Measured properties

compound	linear thermal expansion coefficient (experimental) [10⁻⁶/K]
Al (mean coefficient, 273 to 373 K)	24
YbB6 (true coefficient, from linear fit in T over 273-973 K, 293 K)	5.8
Tl (in the basal plane, 4 K)	0.6
InP (150 K)	2.3